composition	Poisson's ratio (experimental)
Au (Fm-3m, polycrystal, fcc, derived from measured elastic moduli)	0.42
NaI (Fm-3m)	0.28
Pt0.848Ir0.152	0.37
U3Si2	0.177
In (I4/mmm, body-centered tetragonal, 293 K)	0.441
Ba3(B3O6)2 (R3, β)	0.41
Pd80Si20 (amorphous)	0.4
RbCl (Fm-3m, rock salt, Hill average of single-crystal elastic constants, 298 K)	0.295
C60 (3D-polymerized fullerite, ultrahard, quenched after synthesis at 13 GPa and 1770 K)	0.36
C (polycrystal, diamond, isotropic aggregate, averaged from measured single-crystal elastic constants, 300 K)	0.07
TiC (cubic)	0.182
Al2O3 (ceramic, 99.5% pure)	0.22